Experimental results

When Fe2.69Ti0.31O4 (along [100], 290 K) is measured, the saturation magnetostriction is 67 10⁻⁶. When Ho3Fe5O12 (Ia-3d, garnet, along [100], 298 K) is measured, the saturation magnetostriction is -3.4 10⁻⁶. Researchers measured Fe0.934V0.066 (along [100], 293 K) and found that its saturation magnetostriction is 28 10⁻⁶. When Fe (polycrystal, approximate accepted value, parallel to magnetization, rods may have <110> texture) is measured, the saturation magnetostriction is -7 10⁻⁶. Researchers measured Fe76Cr4P13C7 (amorphous, melt-quenched ribbon, 298 K) and found that its saturation magnetostriction is 18.5 10⁻⁶. When CoO (extrapolated to 0 K, along [100], 0 K) is measured, the saturation magnetostriction is -8000 10⁻⁶. When Fe88.9Al11.1 (along [100]) is measured, the saturation magnetostriction is 57 10⁻⁶. When Fe (along [111], 298 K) is measured, the saturation magnetostriction is -21 10⁻⁶. Researchers measured Mn0.85Fe2.15O4 (along [111], 77 K) and found that its saturation magnetostriction is 32 10⁻⁶. Researchers measured Fe0.512Ni0.488 (along [100]) and found that its saturation magnetostriction is 8 10⁻⁶. Researchers measured Fe (along [111], 298 K) and found that its saturation magnetostriction is -19 10⁻⁶. When Fe3O4 (polycrystal, non-oriented polycrystal, 298 K) is measured, the saturation magnetostriction is 40 10⁻⁶. Researchers measured Co0.1Ni0.9Fe2O4 (spinel, along [100]) and found that its saturation magnetostriction is -109 10⁻⁶. When Fe2.44Ti0.56O4 (approximate value, along [111], 77 K) is measured, the saturation magnetostriction is 300 10⁻⁶. When Fe0.413Co0.587 (polycrystal, 60 wt% Co) is measured, the saturation magnetostriction is 70 10⁻⁶. When Ni0.3Zn0.45Fe2.25O4 (along [111], 293 K) is measured, the saturation magnetostriction is 11 10⁻⁶. Researchers measured Ni (99.9% purity) and found that its saturation magnetostriction is -28 10⁻⁶. When Ni87.0Co0.5Al12.5 (polycrystal, 90 K) is measured, the saturation magnetostriction is -8 10⁻⁶. When Tb3Fe5O12 (along [100], 298 K) is measured, the saturation magnetostriction is -3.3 10⁻⁶. When Ni80Pd20 (polycrystal, 90 K) is measured, the saturation magnetostriction is -45 10⁻⁶. Researchers measured Ni3Fe (along [111], 298 K) and found that its saturation magnetostriction is 5 10⁻⁶. Researchers measured Li0.5Fe2.5O4 (inverse spinel, ordered, along [111], 77 K) and found that its saturation magnetostriction is 8 10⁻⁶. Researchers measured Fe0.748Al0.252 and found that its saturation magnetostriction is 40 10⁻⁶. When Ti0.04Fe2.96O4 (along [111], 173 K) is measured, the saturation magnetostriction is 72 10⁻⁶. Researchers measured Fe (cubic, along [100]) and found that its saturation magnetostriction is 21 10⁻⁶. When Ni (along [111], 293 K) is measured, the saturation magnetostriction is -28 10⁻⁶. Researchers measured Co0.8Fe2.2O4 (along [111]) and found that its saturation magnetostriction is 110 10⁻⁶. When (CoO)0.35(Fe2O3)0.65 (polycrystal, 298 K) is measured, the saturation magnetostriction is -60 10⁻⁶. Researchers measured NiFe2O4 (along [111], 298 K) and found that its saturation magnetostriction is -24.5 10⁻⁶.